Values from experiment

[experimental] Ni (for O2): heat of adsorption = 130 kcal/mol
[experimental] W ((110) face, bond energy relative to gaseous O atom, for O): heat of adsorption = 126 kcal/mol
[experimental] Au ((111) face, for CH4): heat of adsorption = 3.5 kcal/mol
[experimental] W (polycrystal, extrapolated to bare surface, slightly above room temperature, for H2): heat of adsorption = 45 kcal/mol
[experimental] YbCl3 (physical adsorption, Langmuir, moderate coverage, for H2, 293 to 433 K): heat of adsorption = 4 kcal/mol
[experimental] C (powder, graphite, graphitized thermal carbon black, for methanol, 373 K): heat of adsorption = 5.3 kcal/mol
[experimental] W (Im-3m, (110) face, bcc, for N): heat of adsorption = 155 kcal/mol
[experimental] Cr2O3 (powder, outgassed at 400 C, small gas charges, for N2, 90 K): heat of adsorption = 9.2 kcal/mol
[experimental] Pt ((111) face, fcc, for H): heat of adsorption = 60 kcal/mol
[experimental] C (graphite, graphitized carbon black, initial differential heat, approximate, for dioxane): heat of adsorption = 9.8 kcal/mol
[experimental] W ((110) face, beta state, for N2): heat of adsorption = 79 kcal/mol
[experimental] Mo (per N atom relative to free atom, averaged, densest face, for N): heat of adsorption = 155 kcal/mol
[experimental] W (film, initial heat, evaporated film, for H2): heat of adsorption = 45 kcal/mol
[experimental] W (film, initial heat, at 0 and -78 C, for H2): heat of adsorption = 45 kcal/mol
[experimental] C (powder, graphite, graphitized carbon black Sterling FTG, isosteric, zero coverage, for C5H12): heat of adsorption = 8.9 kcal/mol
[experimental] Fe ((111) face, desorption energy, CO partly decomposes, for CO): heat of adsorption = 24 kcal/mol
[experimental] Cr2O3 (chemisorption, low coverage, surface pre-reduced in hydrogen, for CO, 298 K): heat of adsorption = 29 kcal/mol
[experimental] Cr2O3 (powder, outgassed at 400 C, small gas charges, for H2, 90 K): heat of adsorption = 5.1 kcal/mol